Reported measurements

Experiments find that CrCl3 (298 K) has a formation enthalpy of -132 kcal/mol.
Experiments find that NaSH has a formation enthalpy of -56.3 kcal/mol.
Experiment gives Ni3Al (Pm-3m, L1_2) a formation enthalpy of -36.6 kcal/mol.
Experiment gives Fe(OH)2 (precipitated, 298.15 K) a formation enthalpy of -136 kcal/mol.
Experiments find that CaSO4 (soluble form β, 298 K) has a formation enthalpy of -335.52 kcal/mol.
Experiment gives FePO4(H2O)2 (298 K) a formation enthalpy of -451.3 kcal/mol.
Experiments find that Rb2CrO4 (298 K) has a formation enthalpy of -338 kcal/mol.
Experiments find that NiP3 (298 K) has a formation enthalpy of -39.318 kcal/mol.
Experiment gives NH4Cl (solid) a formation enthalpy of -75.8 kcal/mol.
Experiment gives PdO (298 K) a formation enthalpy of -26.9 kcal/mol.
Experiment gives ZrN (298 K) a formation enthalpy of -87 kcal/mol.
Experiments find that Ag2S (rhombic α, 298 K) has a formation enthalpy of -7.6 kcal/mol.
Experiments find that Fe2O3 (α, 298 K) has a formation enthalpy of -196.5 kcal/mol.
Experiment gives SiO2 a formation enthalpy of -209 kcal/mol.
Experiment gives Nb2O5 (high temp. form, 298 K) a formation enthalpy of -454 kcal/mol.
Experiment gives KAl3Si3O10(OH)2 (muscovite, 298 K) a formation enthalpy of -1420.9 kcal/mol.
Experiments find that SrCO3 (crystalline) has a formation enthalpy of -279.2 kcal/mol.
Experiment gives CdO (monteponite, 298 K) a formation enthalpy of -61.5 kcal/mol.
Experiments find that MnAs (298 K) has a formation enthalpy of -14 kcal/mol.
Experiment gives CuBr2 (monoclinic, 298 K) a formation enthalpy of -33.8 kcal/mol.
Experiment gives UO3 (β, orthorhombic) a formation enthalpy of -291.8 kcal/mol.
Experiments find that FeAl2SiO5(OH)2 (chloritoid) has a formation enthalpy of -762.7 kcal/mol.
Experiments find that Mg(OH)2 (amorphous, precipitated, 298 K) has a formation enthalpy of -220 kcal/mol.
Experiments find that NiSi (298 K) has a formation enthalpy of -21.41 kcal/mol.